Values from experiment

formula, source, density [g/cm³]
"SiO2 (quartz (low, below 573 C))", experimental, 2.65